{"formula": "CsCrF4 (P-62m, polycrystal, Curie-Weiss fit above 250 K)", "source": "measured", "Curie-Weiss temperature [K]": -145}
{"formula": "Mn(NH3)2(CN)2", "source": "measured", "Curie-Weiss temperature [K]": -30}
{"formula": "HoAl1.76Ni0.24", "source": "measured", "Curie-Weiss temperature [K]": 30}
{"formula": "GdOs2Si2", "source": "measured", "Curie-Weiss temperature [K]": 27}
{"formula": "GdAlO3", "source": "measured", "Curie-Weiss temperature [K]": -4.6}
{"formula": "Al70Pd20Mn8Ni2 (polycrystal, icosahedral quasicrystal, fit above 217 K, 1000 Oe)", "source": "measured", "Curie-Weiss temperature [K]": 194}
{"formula": "TbCo3B2 (fit above 150 K with constant term)", "source": "measured", "Curie-Weiss temperature [K]": 40}
{"formula": "ErCu2In (Fm-3m, L2_1 (Heusler))", "source": "measured", "Curie-Weiss temperature [K]": -10}
{"formula": "NdCu4Al8 (I4/mmm, ThMn12 type)", "source": "measured", "Curie-Weiss temperature [K]": -18}
{"formula": "ZnCo2O4 (fit above 100 K)", "source": "measured", "Curie-Weiss temperature [K]": -20}
{"formula": "CePdIn (P-62m, Fe2P type, Curie-Weiss fit above 100 K, along c)", "source": "measured", "Curie-Weiss temperature [K]": -43}
{"formula": "HoPd2Si2", "source": "measured", "Curie-Weiss temperature [K]": -5}
{"formula": "Pd (Fm-3m, fcc, from high-temperature Curie-Weiss fit)", "source": "measured", "Curie-Weiss temperature [K]": -228}
{"formula": "Mn3Zn0.5Co0.5N (Pm-3m, polycrystal, antiperovskite)", "source": "measured", "Curie-Weiss temperature [K]": -22}
{"formula": "CeC82 (film, endohedral metallofullerene Ce@C82, solvent-free, Curie-Weiss fit above 190 K)", "source": "measured", "Curie-Weiss temperature [K]": -1}
{"formula": "MnO2", "source": "measured", "Curie-Weiss temperature [K]": -480}
{"formula": "Pb0.5Fe3(SO4)2(OH)6 (jarosite)", "source": "measured", "Curie-Weiss temperature [K]": -832}
{"formula": "CoF2", "source": "measured", "Curie-Weiss temperature [K]": -44}
{"formula": "Cs2Cr(SO4)2", "source": "measured", "Curie-Weiss temperature [K]": -16}
{"formula": "MnSe (α)", "source": "measured", "Curie-Weiss temperature [K]": -297}
{"formula": "CuVO3 (distorted ilmenite, triclinic (I))", "source": "measured", "Curie-Weiss temperature [K]": -41}
{"formula": "Pr (α, polycrystal or average)", "source": "measured", "Curie-Weiss temperature [K]": 0}
{"formula": "PrBa2Cu3O7 (oxygen deficiency delta unspecified; Curie-Weiss fit)", "source": "measured", "Curie-Weiss temperature [K]": -5.2}
{"formula": "MnSe", "source": "measured", "Curie-Weiss temperature [K]": -361}